Experimental results

When As2Te3 (amorphous, Tauc gap, 298 K) is measured, the optical gap is 0.82 eV. Researchers measured Pb0.95Sn0.05Se0.80Te0.20 (film, FTIR absorption edge, 77 K) and found that its optical gap is 0.12 eV. When YTaO4 (undoped, absorption and luminescence spectra) is measured, the optical gap is 5.1 eV. Researchers measured PbO (orthorhombic) and found that its optical gap is 2.75 eV. When Cd0.8Zn0.2Te (transmission cut-on energy, optical transmission, 300 K) is measured, the optical gap is 1.57 eV. Researchers measured CdO (direct) and found that its optical gap is 2.3 eV. When Se (α-monoclinic, approximate, edge at absorption coefficient 1e5 cm-1) is measured, the optical gap is 2.5 eV. Researchers measured CsBr (optical, 300 K) and found that its optical gap is 7.5 eV. Researchers measured SrTiO3 (amorphous, film, sol-gel xerogel) and found that its optical gap is 4.2 eV. Researchers measured NiI2 (charge-transfer gap) and found that its optical gap is 1.25 eV. When Si0.84Ge0.16 (amorphous, film, hydrogenated (about 10 at.% H), E04 gap (absorption 10^4 cm-1), photothermal deflection spectroscopy) is measured, the optical gap is 1.83 eV. When As2Se3 (amorphous, extrapolated Tauc gap, optical absorption, 298 K) is measured, the optical gap is 1.76 eV. Researchers measured Si (amorphous, film, Tauc gap, RF-sputtered at high Ar pressure, Tauc plot) and found that its optical gap is 1.43 eV. When Si (amorphous, film, evaporated, oxygen-free, unhydrogenated, 300 K) is measured, the optical gap is 1.08 eV. When ZnSe is measured, the optical gap is 2.9 eV. Researchers measured Cd0.4Zn0.6Te (film, zinc blende, direct; thermally evaporated, annealed at 400 C in Ar, UV-VIS-NIR spectroscopy) and found that its optical gap is 1.7 eV. When MoTe2 (bulk, indirect, 298 K) is measured, the optical gap is 1.0 eV. Researchers measured Ge33Se59Te8 (amorphous, film, optical transmission) and found that its optical gap is 1.49 eV. Researchers measured CdS (intrinsic photoexcitation threshold in Cu2S-CdS cells) and found that its optical gap is 2.45 eV. When Si (amorphous, film, E03, absorption coefficient 10^3 cm-1, sputtered, unhydrogenated) is measured, the optical gap is 0.9 eV. Researchers measured TiO2 (amorphous, film) and found that its optical gap is 3.65 eV. When ZnLu2S4 (Er2MnS4 type, optical absorption) is measured, the optical gap is 3.7 eV. Researchers measured WO3 (film, triclinic, porous anodic film grown in HNO3, indirect-type plot, photocurrent spectroscopy) and found that its optical gap is 2.55 eV. Researchers measured InP (film, 1e+19 carriers per cm³, n-type, Se-doped, Burstein-Moss shifted photoluminescence edge, photoluminescence edge, 300 K) and found that its optical gap is 1.4 eV. Researchers measured B (beta-rhombohedral, steepest part of absorption edge, light normal to (10-11), optical absorption edge, 298 K) and found that its optical gap is 1.55 eV. Researchers measured AlN (film, UV absorption spectra) and found that its optical gap is 6.1 eV. Researchers measured ZnO (film, direct, electrodeposited nanocrystalline film, Tauc plot, 298 K) and found that its optical gap is 3.4 eV. When BN (hexagonal, 298 K) is measured, the optical gap is 5.9 eV. When Si (indirect transition, Kubelka-Munk plot) is measured, the optical gap is 1.15 eV. When CuI (film, direct, spray-deposited film 242 nm thick, optical transmittance) is measured, the optical gap is 2.8 eV. When Si0.85H0.15 (amorphous, film, undoped a-Si:H, about 15% hydrogen, constant background absorption subtracted, Tauc plot) is measured, the optical gap is 1.7 eV. Researchers measured NaNbO3 (Pbcm, powder, orthorhombic, polymerised gel synthesis, UV-visible absorption) and found that its optical gap is 3.45 eV.